Experiments find that Mn4N (fcc, majority-direction sublattice, for Mn, 0 K) has an ordered moment of 3.5 μB.
Experiment gives Gd (local 4f moment by spin density integration, below saturation at unstated measurement temperature, excludes conduction electron polarization, for Gd) an ordered moment of 6.44 μB.
Experiments find that KMnF4 (powder, for Mn, 1.5 K) has an ordered moment of 2.83 μB.
Experiment gives Ni43Mn38Ga19 (Fm-3m, L2_1, Mn on Mn site, austenite close below Curie temperature, 2 T, for Mn, 340 K) an ordered moment of 1.814 μB.
Experiments find that Eu (bcc, helicoidal structure, for Eu) has an ordered moment of 5.9 μB.
Experiment gives Sr2Fe0.92V0.08MoO6 (I4/m, powder, tetragonal double perovskite, Fe site with antisite Mo, moments refined along [110], for Fe, 300 K) an ordered moment of 1.4 μB.
Experiments find that LaOFeAs (spin density wave state, for Fe) has an ordered moment of 0.63 μB.
Experiments find that NdMn2Ge1.6Si0.4 (powder, total moment, conical ferromagnetic state, for Mn, 105 K) has an ordered moment of 3.5 μB.
Experiment gives FePd3 (Pm-3m, AuCu3 type, literature value, atomic order possibly incomplete, for Fe) an ordered moment of 2.73 μB.
Experiments find that Ni2MnGa (tetragonal martensite, extrapolated to 0 K by fit, for Mn) has an ordered moment of 2.83 μB.
Experiments find that FeBr2 (hexagonal, for Fe) has an ordered moment of 4.4 μB.
Experiments find that Mn0.547Zn0.372Fe2.081O4 (Fd-3m, ceramic, spinel, octahedral B site, for Fe, 80 K) has an ordered moment of 4.26 μB.
Experiments find that MnBi (P63/mmc, low-temperature phase, NiAs type, for Mn, 10 K) has an ordered moment of 4 μB.
Experiment gives NiMn (P4/mmm, CuAu type, for Mn, 0 K) an ordered moment of 3.8 μB.
Experiment gives BiMnO3 (ceramic, monoclinic perovskite, for Mn, along [010]) an ordered moment of 3.2 μB.
Experiment gives MnAu2 (for Mn) an ordered moment of 3.49 μB.
Experiments find that DyAlO3 (orthorhombic perovskite, for Dy) has an ordered moment of 9.2 μB.
Experiments find that ErRh4B4 (long-range ordered component, for Er) has an ordered moment of 5.6 μB.
Experiment gives GeNi2O4 (Fd-3m, cubic, for Ni, 4.2 K) an ordered moment of 2.2 μB.
Experiment gives LuMnO3 (P63cm, hexagonal, for Mn, 4.2 K) an ordered moment of 3.7 μB.
Experiments find that TmVO3 (distorted perovskite, low-temperature saturated moment, for Tm) has an ordered moment of 2.1 μB.
Experiments find that TbCo3FeB (1b site, for Tb, 2 K) has an ordered moment of 8.7 μB.
Experiments find that Ce3Co11B4 (P6/mmm, 6i site, for Co, 20 K) has an ordered moment of 0.4 μB.
Experiment gives Nd2Fe14BH4 (P42/mnm, 4g site, for Nd, 300 K) an ordered moment of 2.2 μB.